{"formula": "Sr3Sc2O5Cu2S2 (polycrystal, direct, bulk sample)", "source": "experimental", "optical gap [eV]": 3.1}
{"formula": "SbSeI (E perpendicular to c, in the basal plane)", "source": "experimental", "optical gap [eV]": 1.7}
{"formula": "LiNbO3 (direct, stoichiometric composition)", "source": "experimental", "optical gap [eV]": 3.7}
{"formula": "EuTe (film, epitaxial on BaF2(111), optical transmittance)", "source": "experimental", "optical gap [eV]": 2.3}
{"formula": "Si (amorphous, film, hydrogenated a-Si:H, protocrystalline, transmission and reflection)", "source": "experimental", "optical gap [eV]": 1.8}
{"formula": "Ge20Sb25S55 (amorphous, photon energy where absorption coefficient is 10^2 (cm-1 presumed), optical absorption edge, 201 K)", "source": "experimental", "optical gap [eV]": 1.5}
{"formula": "Te (amorphous, absorption edge, optical absorption)", "source": "experimental", "optical gap [eV]": 0.9}
{"formula": "Gd2O3", "source": "experimental", "optical gap [eV]": 5.3}
{"formula": "Si (amorphous, film, sputtered)", "source": "experimental", "optical gap [eV]": 1.3}
{"formula": "CuInS2 (I-42d, film, chalcopyrite, direct; nanocrystalline solvothermal film, about 9 nm crystallites, average of films grown 6 to 48 h, UV-vis Tauc plot)", "source": "experimental", "optical gap [eV]": 1.5}
{"formula": "CrOOH (film, n-type inner layer of passive film on Cr, pH 8.5 buffer, photocurrent spectroscopy)", "source": "experimental", "optical gap [eV]": 3.0}
{"formula": "GaAs (amorphous, film, hydrogenated, RF sputtered, 40% hydrogen partial pressure, optical absorption, 298 K)", "source": "experimental", "optical gap [eV]": 1.4}
{"formula": "Zn2SiO4 (approximate, layer formed by oxidising Zn-implanted silica at 900 C, optical absorption edge)", "source": "experimental", "optical gap [eV]": 5.3}
{"formula": "Ti0.9Mn0.1O2 (I41/amd, film, anatase, nominal composition, UV-visible transmission)", "source": "experimental", "optical gap [eV]": 3.1}
{"formula": "TiS3 (monoclinic, direct-gap Tauc fit, nanoribbons, diffuse reflectance Tauc plot)", "source": "experimental", "optical gap [eV]": 0.9}
{"formula": "Li2WO4 (indirect-transition Tauc fit, Kubelka-Munk Tauc plot)", "source": "experimental", "optical gap [eV]": 3.5}
{"formula": "TiO2 (I41/amd, anatase, approximate, widely observed value)", "source": "experimental", "optical gap [eV]": 3.2}
{"formula": "CdS (film, buffer layer in CIGSS solar cell, quantum efficiency)", "source": "experimental", "optical gap [eV]": 2.4}
{"formula": "MoO3 (film, CVD at 200 C, annealed at 500 C, optical absorption extrapolation)", "source": "experimental", "optical gap [eV]": 3.5}
{"formula": "CuIn0.71Ga0.29Se2 (film, grown by three-stage process)", "source": "experimental", "optical gap [eV]": 1.1}
{"formula": "CdO (film, direct, sprayed film, 30 mL solution volume, Tauc plot)", "source": "experimental", "optical gap [eV]": 2.1}
{"formula": "NaCl (film, threshold electron energy for onset of energy loss, coincides with optical absorption edge, electron reflection drop)", "source": "experimental", "optical gap [eV]": 7.3}
{"formula": "GeS2 (amorphous, film, obliquely deposited, annealed at 200 C, fit exponent n = 0.44, optical absorption)", "source": "experimental", "optical gap [eV]": 2.4}
{"formula": "CuInS2 (I-42d, film, roquesite, direct, unpolarized, absorption, 300 K)", "source": "experimental", "optical gap [eV]": 1.5}
{"formula": "CuGaS2 (I-42d, film, chalcopyrite, direct, optical transmittance derivative)", "source": "experimental", "optical gap [eV]": 2.4}
{"formula": "Cs2Hg6S7 (powder, tetragonal, Kubelka-Munk absorption edge, approximate, diffuse reflectance, 298 K)", "source": "experimental", "optical gap [eV]": 1.6}
{"formula": "SrSnO3 (perovskite)", "source": "experimental", "optical gap [eV]": 4.1}
{"formula": "GaAs (amorphous, film, annealed; photon energy where absorption coefficient is 100 cm-1, 298 K)", "source": "experimental", "optical gap [eV]": 0.6}
{"formula": "Al2O3 (film, anodic oxide film on Al, approximate)", "source": "experimental", "optical gap [eV]": 6.3}
{"formula": "Cu4SnS4 (film, orthorhombic, direct)", "source": "experimental", "optical gap [eV]": 0.9}
{"formula": "HgGa2Se4", "source": "experimental", "optical gap [eV]": 1.9}
{"formula": "In2O3 (cubic, direct)", "source": "experimental", "optical gap [eV]": 2.8}